Reported measurements

| formula | cohesive energy [kJ/mol], lab-measured |
|---|---|
| Na (sublimation enthalpy) | 108.4 |
| Ta (standard atomization enthalpy) | 774 |
| Eu (enthalpy of sublimation) | 178 |
| Zn (heat of sublimation) | 130.4 |
| V (enthalpy of sublimation to gaseous atoms) | 515 |
| Cu (sublimation enthalpy at 298.15 K, 298 K) | 339 |
| Cu (heat of atomization) | 338.3 |
| As (standard enthalpy of atomisation, 298 K) | 302 |